composition	unit cell (lab-measured)
Y0.24Al2.00Si9.46O1.44N14.56 (α-sialon (α-Si3N4 type), trigonal)	a = 7.803 Å, c = 5.695 Å
Sm2S3 (cubic)	a = 8.448 Å